[measured] SiO2 (amorphous, at 589 nm, glass, mean index): refractive index = 1.461
[measured] Al4(OH)10SO4(H2O)10 (at 589 nm, middle principal value): refractive index = 1.471
[measured] ZnS (F-43m, zinc blende): refractive index = 2.368
[measured] Ca3Be2Si3O10(OH)2 (at 589 nm, aminoffite, along c): refractive index = 1.637
[measured] ZnSeO4(H2O)6 (at 589 nm, middle principal value): refractive index = 1.5291
[measured] PbWO4 (at emission maximum, 420-425 nm): refractive index = 2.2
[measured] Na2ZrSi4O11 (at 589 nm, vlasovite, middle principal value): refractive index = 1.623
[measured] BaCe(CO3)2F (at 589 nm, in the basal plane): refractive index = 1.765
[measured] NaBr(H2O)2 (at 589 nm, monoclinic, least principal value): refractive index = 1.5128
[measured] Na6(AlO2)6(SiO2)30(H2O)24 (at 589 nm, clinoptilolite, greatest principal value): refractive index = 1.479
[measured] Hg(CN)2 (at 589 nm, tetragonal, single value for anisotropic crystal): refractive index = 1.645
[measured] Re (at 436 nm, abraded surface): refractive index = 2.62
[measured] LiNb0.03Ta0.97O3 (at 800 nm, in the basal plane, 293 K): refractive index = 2.1561
[measured] NiSO4(H2O)7 (at 589 nm, morenosite, least principal value): refractive index = 1.4693
[measured] Mn7(AsO4)2(OH)8 (at 589 nm, middle principal value): refractive index = 1.772
[measured] K0.95Li0.05Ta0.48Nb0.52O3 (at 633 nm, tetragonal perovskite, poled along [001], in the basal plane, 298 K): refractive index = 2.251
[measured] (NH4)2GeF6 (at 589 nm, along c): refractive index = 1.425
[measured] Pb3O4 (pigment, visible light): refractive index = 2.4
[measured] MgS (Fm-3m, at 589 nm, halite type): refractive index = 2.272
[measured] InP (300 K): refractive index = 3.2
[measured] H2O (P63/mmc, at 600 nm, ice Ih, 253 K): refractive index = 1.3099
[measured] Ca4Mg(AsB6O11(OH)6)2(H2O)14 (P21/c, at 589 nm, teruggite, middle principal value): refractive index = 1.528
[measured] NaCl (at 486.1 nm, rock salt): refractive index = 1.5534
[measured] ZnS (wavelength not stated; infrared window material): refractive index = 2.2